Experimental results

formula	bond length (measured) [Å]
Th (α, fcc, for Th-Th)	3.59
Li3FeN2 (Ibam, fluorite-derived, Li(2) site, mean over 4 neighbours, for Li-N)	2.11
Ni21Sn2B6 (Fm-3m, C6Cr23 type, for Ni-Sn)	2.39
Fe (for Fe-Fe)	2.476
DyOBr (P4/nmm, PbFCl type, for Dy-O)	2.338
WTe2 (CdX2 type (layered), for W-Te)	2.76
Tm (hexagonal, approximate value, for Tm-Tm)	3.5
Mg2SiO4 (Pnma, forsterite, Mg(1)-O(2) bond, for Mg-O, 1323 K)	2.087
Mg2Si2O6 (Pbca, orthoenstatite, average, bridging oxygen, for Si-O)	1.666
Mg(OH)2 (brucite, cation-oxygen distance, six-fold site mean, for Mg-O)	2.099
NaNiHP2O7 (shortest metal-oxygen distance, for Ni-O)	2.016
NbSe3 (P21/m, NbSe3 type, monoclinic, Nb II-Se(4), prism base, for Nb-Se)	2.629
CaMgSi2O6 (C2/c, diopside, mean, for Mg-O)	2.08
S (γ-S8 (monoclinic), mean, independent molecule I, for S-S, 300 K)	2.046
C60 (Pa-3, powder, simple cubic, 6:5 bond shared by hexagon and pentagon, for C-C, 5 K)	1.45
MnCO3 (R-3c, calcite type, for C-O)	1.287
YFeO3 (Pnma, orthorhombic, mean of 8 Y-O in first shell, for Y-O)	2.43
SiO2 (P3121, α-quartz, for Si-O)	1.61
NaCl (Fm-3m, rocksalt, for Na-Cl, 293 K)	2.82
KAlO2 (for Al-O)	1.66
B (R-3m, α-rhombohedral, bond between B12 icosahedra, for B-B)	1.64
U (α, shortest U-U distance, for U-U)	2.76
CdF2 (cubic, for Cd-F)	2.333
NH4HSO4 (S-O(7), one of two independent tetrahedra, for S-O)	1.58